compound & method & diffusion prefactor D0 [cm²/s] \\
\hline
Au (fcc, for Au) & experiment & 0.04 \\
CdS (singly ionized Cd interstitials, in sulfur vapor, for Cd, 723 to 923 K) & experiment & 2.1e-05 \\
U (γ, for La, 1123 to 1363 K) & experiment & 117 \\
Gd (polycrystal, β, for Gd, 1549 to 1581 K) & experiment & 0.01 \\
GaAs (low concentration limit, for S) & experiment & 1.6e-05 \\
Zr (for Cr, 1173 to 1473 K) & experiment & 0.0042 \\
Ni (Fm-3m, fcc, for H) & experiment & 0.0067 \\
Si (neutral vacancy component, intrinsic diffusion, for As) & experiment & 0.066 \\
Be (for Fe, 973 to 1349 K) & experiment & 0.53 \\
V (for V, 1153 to 1629 K) & experiment & 0.36 \\
Be (polycrystal, for Se, 1373 to 1483 K) & experiment & 3.2 \\
Ge (for Ta, 900 to 1200 K) & experiment & 2.5e-06 \\
Ge (for As) & experiment & 2.1 \\
Al (for H, 623 to 873 K) & experiment & 0.11 \\
Fe (Im-3m, α, approximate value, for Fe) & experiment & 1.9 \\
Ag (for Hg, 926 to 1221 K) & experiment & 0.079 \\
U (polycrystal, beta, for U, 963 to 1023 K) & experiment & 0.0028 \\
Cu0.55Zn0.45 (β-brass, below 1100 K, for Cu) & experiment & 0.038 \\
Ni (for Ni, 1423 to 1673 K) & experiment & 3.4 \\
Al0.531Ni0.469 (for Co, 1323 to 1623 K) & experiment & 2.6 \\
Fe (polycrystal, δ, for P, 1643 to 1733 K) & experiment & 2.9 \\
U (polycrystal, γ, for U, 1073 to 1313 K) & experiment & 0.0018 \\
W (bcc, for W) & experiment & 5 \\
Mg (polycrystal, for Ag, 749 to 894 K) & experiment & 0.34 \\